Fe (polycrystal, cubic) was studied experimentally, and its saturation magnetostriction equals -7 10⁻⁶.

As measured, Fe0.87Ga0.13 (along [111], 298 K) is found to have a saturation magnetostriction of -16 10⁻⁶.

As measured, Mn1.05Fe1.95O4 (saturation, along [100], 293 K) is found to have a saturation magnetostriction of -28 10⁻⁶.

Ni0.388Fe0.612 (40 wt% Ni, along [100]) was studied experimentally, and its saturation magnetostriction equals -7 10⁻⁶.

As measured, MnFe2O4 (spinel, along [111]) is found to have a saturation magnetostriction of 6.5 10⁻⁶.

As measured, Ni78.8Co0.3Mn19.7 (polycrystal, quenched, disordered, 90 K) is found to have a saturation magnetostriction of 0 10⁻⁶.

Eu3Fe5O12 (Ia-3d, garnet, along [100], 298 K) was studied experimentally, and its saturation magnetostriction equals 21 10⁻⁶.

As measured, Tb3Fe5O12 (Ia-3d, garnet, along [111], 298 K) is found to have a saturation magnetostriction of 12 10⁻⁶.

Fe2.44Ti0.56O4 (along [100], 298 K) was studied experimentally, and its saturation magnetostriction equals 170 10⁻⁶.

As measured, Co (approximate value) is found to have a saturation magnetostriction of -50 10⁻⁶.

Ni97.1Co0.75W1.65 (polycrystal, 290 K) was studied experimentally, and its saturation magnetostriction equals -22.5 10⁻⁶.

As measured, MnFe2O4 (spinel, along [100]) is found to have a saturation magnetostriction of -25 10⁻⁶.

Y3Fe4.2Ga0.8O12 (along [111], 300 K) was studied experimentally, and its saturation magnetostriction equals -1 10⁻⁶.

As measured, Co0.638Fe0.362 (polycrystal, in a field of 112 kA/m) is found to have a saturation magnetostriction of 120 10⁻⁶.

Fe73Al5Ga2P10B4C6 (amorphous) was studied experimentally, and its saturation magnetostriction equals 28 10⁻⁶.